Q: What ordered moment has been measured for Mn3NiN (cubic, for Mn)?
A: 0.98 μB.